Measured properties

[experimental] GaN (P63mc, film, wurtzite, A1(LO), 1.2 um film on (0001) sapphire, along c, 298 K): zone-centre LO phonon = 735 cm⁻¹
[experimental] CaO (Fm-3m, NaCl type): zone-centre LO phonon = 577 cm⁻¹